Measured properties

[experimental] HIO3 (α, along b): longitudinal speed of sound = 2.89 km/s